Measured properties

Researchers measured Si (film, polysilicon, polycrystalline film, 0.45-0.9 um thick) and found that its Young's modulus is 168 GPa. When Al2O3 (substrate, approximate) is measured, the Young's modulus is 415 GPa. When Mo (polycrystal, partly recrystallized sheet, 300 K) is measured, the Young's modulus is 336 GPa. Researchers measured Si5.3Al0.7O0.7N7.3 (ceramic, β-sialon, hot-pressed) and found that its Young's modulus is 310 GPa. When WC (P-6m2, Bh type, simple hexagonal) is measured, the Young's modulus is 712.94 GPa. When SiC (β, whisker, 298 K) is measured, the Young's modulus is 481 GPa. Researchers measured Si3N4 and found that its Young's modulus is 330 GPa. When Be (S-200 commercial grade, 298 K) is measured, the Young's modulus is 303 GPa.